- K2S2O6 (at 694.3 nm, trigonal, d11): second-harmonic coefficient (measured) 0.088 pm/V
- KNbO3 (at 1064 nm, orthorhombic, class mm2, d32): second-harmonic coefficient (measured) 11 pm/V
- KNbO3 (at 852 nm, d31): second-harmonic coefficient (measured) 11 pm/V
- AgGaSe2 (I-42d, chalcopyrite, d36): second-harmonic coefficient (measured) 43 pm/V
- KNbO3 (at 1064 nm, d31): second-harmonic coefficient (measured) -13 pm/V
- KNbO3 (at 1064 nm, d24, IRE sign convention, sign disputed): second-harmonic coefficient (measured) 12 pm/V
- KTiOAsO4 (mm2, d31, fundamental 1064 nm where available): second-harmonic coefficient (measured) 2.3 pm/V
- LiB3O5 (d32 = d24): second-harmonic coefficient (measured) 0.85 pm/V
- Ba2NaNb5O15 (at 1064.2 nm, d32, relative to d11 of quartz): second-harmonic coefficient (measured) 12 pm/V
- LiNbO3 (trigonal, d22): second-harmonic coefficient (measured) 2.1 pm/V
- BaB2O4 (at 1064 nm, d16): second-harmonic coefficient (measured) 2.2 pm/V
- PbNb4O11 (at 1064.2 nm, d15): second-harmonic coefficient (measured) 6.7 pm/V